Laboratory data

Ti (Im-3m, β, below about 1200 C, for Sc) was studied experimentally, and its activation energy of diffusion equals 1.418 eV.

CdS (high S2 pressure, at fixed S2 pressure, for S) was studied experimentally, and its activation energy of diffusion equals 2.08 eV.

Fe (Fm-3m, fcc, interstitial diffusion, approximate value, for C) was studied experimentally, and its activation energy of diffusion equals 1.4744 eV.

As measured, Si (for As, 1223 to 1623 K) is found to have an activation energy of diffusion of 4.2 eV.

As measured, TaH0.096 (tracer diffusion, H/Ta = 9.6%, for H, 300 to 400 K) is found to have an activation energy of diffusion of 0.146 eV.

NaCl (saturation diffusion coefficient, for Cd, 548 to 773 K) was studied experimentally, and its activation energy of diffusion equals 0.92 eV.

Pr (hcp, for Au) was studied experimentally, and its activation energy of diffusion equals 0.85 eV.

Ge (for Tl, 1073 to 1203 K) was studied experimentally, and its activation energy of diffusion equals 3.4 eV.

As measured, CdTe (for Cu) is found to have an activation energy of diffusion of 0.57 eV.

Ta (Im-3m, bcc, for N) was studied experimentally, and its activation energy of diffusion equals 1.6409 eV.

As measured, Si (interstitial oxygen, normal diffusion, Czochralski silicon, for O) is found to have an activation energy of diffusion of 2.53 eV.

As measured, Ni (Fm-3m, fcc, for Ni) is found to have an activation energy of diffusion of 2.9538 eV.

As measured, Si (intrinsic, neutral-vacancy term, for As) is found to have an activation energy of diffusion of 3.44 eV.

As measured, Ge (interstitial solute, for H) is found to have an activation energy of diffusion of 0.38 eV.

Ni (fcc, dilute limit, highest of three temperature ranges, for H) was studied experimentally, and its activation energy of diffusion equals 0.42 eV.

As measured, Si (for Al) is found to have an activation energy of diffusion of 3.4691 eV.